Values from experiment

Experiment gives UPd2Si2 (I4/mmm, ThCr2Si2 type, for U, 8 K) an ordered moment of 1.9 μB.
Experiment gives UTl3 (Pm-3m, AuCu3 type, for U, 4.2 K) an ordered moment of 1.6 μB.
Experiment gives Eu (bcc, for Eu) an ordered moment of 5.9 μB.
Experiment gives Fe3Al (ordered bcc, Fe site with eight Fe neighbours, for Fe) an ordered moment of 2.14 μB.